By experiment, one obtains for Ru2MnGe (L21) a Néel temperature of 316 K. Measurements on PuBi yield a Néel temperature of 65 K. Measurements on U(Ni0.5Cu0.5)2Ge2 (I4/mmm, ThCr2Si2 type) yield a Néel temperature of 140 K. By experiment, one obtains for GdBa2Cu3O7 (ordering of Gd moments) a Néel temperature of 2.25 K. Measurements on EuFe2As2 (ThCr2Si2 type, approximate, Fe sublattice ordering) yield a Néel temperature of 190 K. By experiment, one obtains for Er (P63/mmc, hcp, c-axis spin oscillation to paramagnetic) a Néel temperature of 80 K. By experiment, one obtains for CeB6 (Pm-3m, CaB6 type, lower transition T2, to two-Q antiferromagnetic order; quadrupolar ordering at 3.3 K) a Néel temperature of 2.3 K. Measurements on Ce (dhcp) yield a Néel temperature of 12.5 K. Measurements on BaMnF4 (Cmc21, approximate) yield a Néel temperature of 25 K. Measurements on CeCuGa3 (sample dependent, varies with Cu/Ga stoichiometry and disorder) yield a Néel temperature of 1.9 K. By experiment, one obtains for EuFeO3 a Néel temperature of 663 K. By experiment, one obtains for MnAu a Néel temperature of 520 K.